Reported measurements

- Pd (1550 K): work function (lab-measured) 4.99 eV
- SnO2 (F-doped): work function (lab-measured) 4.8 eV